Measured properties

[experimental] Si (substitutional, one of two levels, charge states 0, -, 2-, for Zn): defect level above the valence band = 0.316 eV
[experimental] GaP (Zn-doped p-type host, defect has triplet state, for P antisite with one unidentified atom on a neighbouring P site (PP3Y)): defect level above the valence band = 1.5 eV
[experimental] Si (irradiated, for vacancy): defect level above the valence band = 0.13 eV
[experimental] Ge (substitutional, acceptor -/2-, apparent activation energy, for Cr): defect level above the valence band = 0.088 eV
[experimental] GaAs (hole trap HD1, p-type, for beta Ga(glide-set) dislocation): defect level above the valence band = 0.37 eV
[experimental] Ge (acceptor, ionisation energy, for B): defect level above the valence band = 0.0102 eV
[experimental] InP (acceptor, Mn2+ (3d5) state, for Mn): defect level above the valence band = 0.26 eV
[experimental] Ge (deep acceptor, for divacancy-hydrogen complex (V2H)): defect level above the valence band = 0.072 eV
[experimental] Si (hole emission, for dislocation): defect level above the valence band = 0.35 eV
[experimental] Si (acceptor, neutron-irradiated and annealed Si:Ga, for Ga-related radiation defect complex (A1)): defect level above the valence band = 0.025 eV
[experimental] InP (acceptor, Fe3+ to Fe2+ transition, In site, thermal activation energy, for Fe, 300 K): defect level above the valence band = 0.68 eV
[experimental] ZnTe (deep acceptor, for Cu): defect level above the valence band = 0.15 eV
[experimental] Si (acceptor, plastically deformed, corrected for assumed 0.15 eV electrostatic interaction energy, for dislocation): defect level above the valence band = 0.23 eV
[experimental] GaP (B-centre, optical threshold for holes, for Cu, 85 K): defect level above the valence band = 0.72 eV
[experimental] Si ((+/0) transition, after 20 MeV Br ion irradiation, for divacancy): defect level above the valence band = 0.215 eV
[experimental] Si (hole trap, p-type, tentative assignment, for Cu-self-interstitial complex): defect level above the valence band = 0.32 eV
[experimental] Si (double donor +/++, interstitial, for V): defect level above the valence band = 0.32 eV
[experimental] GaSb (acceptor, substitutional on group III site, for Zn): defect level above the valence band = 0.037 eV
[experimental] CdTe (acceptor, probably Sb on Te site, for Sb): defect level above the valence band = 0.262 eV
[experimental] GaN (one of four reported levels, for Mg): defect level above the valence band = 0.25 eV
[experimental] Si (interstitial, for V): defect level above the valence band = 0.36 eV
[experimental] Ge (first acceptor level, for Pt): defect level above the valence band = 0.04 eV
[experimental] InP (donor (0/+), substitutional on cation site, for V): defect level above the valence band = 0.2 eV
[experimental] Si (acceptor, substitutional, activation energy, for Cu): defect level above the valence band = 0.46 eV